Experimental results

Experiments find that BeO has an elastic constant C13 of 88 GPa.